Experimental results

formula, source, unit cell
"YbGaZn4O7 (P63/mmc, (1,4)-type)", experimental, "a = 3.334 Å, c = 32.38 Å"
SnTa2O6 (thoreaulite), experimental, "a = 17.14 Å, b = 4.865 Å, c = 5.548 Å"
"LiEu(SO4)2 (β, 298 K)", experimental, "a = 7.632 Å, c = 5.566 Å"
"GdFe10.8W1.2 (I4/mmm, ThMn12 type)", experimental, "a = 8.54 Å, c = 4.773 Å"
Ca8(HPO4)2(PO4)4(H2O)5 (triclinic), experimental, "a = 19.692 Å, b = 9.523 Å, c = 6.835 Å"
"LiInO2 (I41/amd, tetragonal, α-LiFeO2 type)", experimental, "a = 4.316 Å, c = 9.347 Å"
"GdFeO3 (orthorhombic perovskite, CaTiO3 type)", experimental, "a = 5.35 Å, b = 7.67 Å, c = 5.61 Å"
"Rh5GaGe4 (P213, B20)", experimental, a = 4.822 Å
"Sm3Os4Ge13 (Pm-3n, Pr3Rh4Sn13 type)", experimental, a = 9.045 Å
"Tm (P63/mmc, hcp)", experimental, "a = 3.538 Å, c = 5.558 Å"
"Sr3Ti2O7 (I4/mmm, Sr3Ti2O7 type)", experimental, "a = 3.9 Å, c = 20.38 Å"
Ge2N2O, experimental, "a = 9.312 Å, b = 5.755 Å, c = 5.105 Å"
"Ac (Fm-3m, fcc)", experimental, a = 5.322 Å
"Hg2Th (P63/mmc, CaIn2 type)", experimental, "a = 4.822 Å, c = 7.438 Å"
NiAl0.62Fe1.38O4 (spinel), experimental, a = 8.25 Å
"XeF5AuF6 (monoclinic, P21/c setting)", experimental, "a = 5.88 Å, b = 16.54 Å, c = 8.12 Å"
"KOH (Fm-3m, B1 cubic, high-temperature phase, above 249 C)", experimental, a = 5.79 Å
"ZrMo2H2.39 (Fd-3m, MgCu2 type, hydrogen content estimated from cell volume)", experimental, a = 7.826 Å
"Bi0.97Y0.03FeO3 (R3c, ceramic, rhombohedral, nominal composition, traces of Bi2Fe4O9)", experimental, "a = 5.576 Å, c = 13.854 Å"
Tl2GeS3 (triclinic), experimental, a = 6.82 Å
"Np (powder, α, orthorhombic, Pmcn setting, 298 K)", experimental, a = 4.721 Å
"Mg6Cr2(CO3)(OH)16(H2O)4 (R-3m, stichtite)", experimental, "a = 6.18 Å, c = 46.834 Å"
PbBi2Te4 (rhombohedral), experimental, "a = 4.438 Å, c = 41.775 Å"
"Pd0.7Rh0.3Te2 (P-3m1, polycrystal, CdI2 type)", experimental, "a = 4.008 Å, c = 5.174 Å"